According to lab measurements, Ga (triple point, IPTS-68 scale) has a melting point of 30 °C. According to lab measurements, CBr4 (P-43m, β, cubic) has a melting point of 90 °C. In the laboratory, Pt (999 fineness) shows a melting point of 1770 °C. In the laboratory, Cu2HgSnS4 (tetragonal, congruent) shows a melting point of 845 °C. In the laboratory, Pd8Te3 shows a melting point of 900 °C. According to lab measurements, Th has a melting point of 1780 °C. According to lab measurements, CdS (maximum melting point, under own vapour pressure) has a melting point of 1480 °C. According to lab measurements, (NaOH)2(H2O)7 has a melting point of 15 °C. In the laboratory, CeBr3 (hexagonal) shows a melting point of 733 °C. According to lab measurements, CaAl2O4 (incongruent) has a melting point of 1610 °C. In the laboratory, H2SO4(H2O)4 shows a melting point of -27 °C. In the laboratory, FeCl3(H2O)6 shows a melting point of 36 °C.